Band gap
- CaCuO₂: 1.5 eV
- Hg₂Ta₂O₇: 1.8 eV
- UO₃: 2.3 eV
- Pb₂VO₂(SeO₃)₂Cl: 2.41 eV
- Fe₁₀Ti₁₀O₃₅: 2.5 eV
- LuRhO₃: 2.2 eV